According to lab measurements, Na2ZrSi4O11 (at 589 nm, vlasovite, greatest principal value) has a refractive index of 1.6.
According to lab measurements, Ba (at 488 nm) has a refractive index of 0.97.
According to lab measurements, AlO(OH) (Pnma, at 589 nm, diaspore, least principal value) has a refractive index of 1.7.
According to lab measurements, (NH4)2SO4 (Pnma, at 589 nm, mascagnite, anisotropic crystal) has a refractive index of 1.5.
According to lab measurements, K2H2P2O6(H2O)2 (at 589 nm, middle principal value, 298 K) has a refractive index of 1.5.
According to lab measurements, CaCO3(H2O)6 (at 589 nm, ikaite, greatest principal value) has a refractive index of 1.5.
In the laboratory, Na2B4O5(OH)4(H2O)8 (at 589 nm, borax) shows a refractive index of 1.5.
In the laboratory, ThO2 (film, at 550 nm) shows a refractive index of 1.8.
In the laboratory, Si (at 2153 nm, 299 K) shows a refractive index of 3.4.
According to lab measurements, Al2O3 (film, at 400 nm, γ) has a refractive index of 1.7.
According to lab measurements, Ni (film, at 10500 nm, 298 K) has a refractive index of 8.9.
According to lab measurements, PbZrO3 (at 589 nm, least principal value) has a refractive index of 2.2.
In the laboratory, Ag3AsS3 (at 589 nm, proustite, relative to air, in the basal plane) shows a refractive index of 3.1.
According to lab measurements, NaCl (at 632 nm) has a refractive index of 1.5.
According to lab measurements, SnO2 (film, at 400 nm) has a refractive index of 2.
According to lab measurements, PbF2 (film, at 550 nm, evaporated film, substrate at 30 C, packing density 0.91) has a refractive index of 1.8.